Values from experiment

composition, source, resistivity [μΩ cm]
Tm, experimental, 68
"Ti0.84Mo0.16 (β, nominal composition, quenched from 1000 C, 77.3 K)", experimental, 115
"Pt0.6969Ir0.3031 (polycrystal, annealed)", experimental, 35
"YBa2Cu3O6.98 (film, c-oriented on MgO, oxygen content inferred from c, in the basal plane, 300 K)", experimental, 200
Ti (873 K), experimental, 140
"Ti (P63/mmc, hexagonal, bulk)", experimental, 39
Ce, experimental, 72
"Pr (α, dhcp, 293 K)", experimental, 68
"Nb (bcc, 293 K)", experimental, 15
"La (hexagonal, 300 K)", experimental, 62
"Cu (polycrystal, soft-drawn (annealed) conductor copper, 293 K)", experimental, 1.7
"Pb (electrical conductivity, 323 K)", experimental, 23
"As (hexagonal, 293 K)", experimental, 36
"Bi (printed as conductivity, 273 K)", experimental, 108
Bi (542 K), experimental, 267
ThC2, experimental, 30
"Nb (polycrystal, 78.2 K)", experimental, 3
Sb (293 K), experimental, 41
Pb (293 K), experimental, 21
"Fe3O4 (inverse spinel, conductivity, approximate, 298 K)", experimental, 4000
Sm (293 K), experimental, 105
"Bi (residual resistivity subtracted, 200 K)", experimental, 74
Ir (293 K), experimental, 5.2
"Mn (β, approximate value, 273 K)", experimental, 91